Reported measurements

Researchers measured ZnYb4S7 (monoclinic) and found that its monoclinic angle β is 105 °.

When CoO (monoclinic) is measured, the monoclinic angle β is 125.55 °.

When Cs3BAs2 (monoclinic) is measured, the monoclinic angle β is 110.62 °.

Researchers measured Zn2P2O7 (β) and found that its monoclinic angle β is 105.4 °.

When Cs1.75Pt(CN)4(H2O)1.5 (monoclinic) is measured, the monoclinic angle β is 109.03 °.

When Lu2SiO5 (Ce-doped, 298 K) is measured, the monoclinic angle β is 122.19 °.

Researchers measured Ca4Si3O9(OH)2 (foshagite, MDO1 polytype, A-1 setting, alpha = gamma = 90 deg) and found that its monoclinic angle β is 106.4 °.

When KNO2 (monoclinic) is measured, the monoclinic angle β is 114.8 °.

Researchers measured BiBr3 (monoclinic) and found that its monoclinic angle β is 109.65 °.

Researchers measured K2Cu(H2O)6(SO4)2 (cyanochroite) and found that its monoclinic angle β is 104.4 °.

When Rb2Hg3Sn2S8 (monoclinic) is measured, the monoclinic angle β is 97.93 °.

Researchers measured Zn(H2PO4)2(H2O)2 and found that its monoclinic angle β is 94.76 °.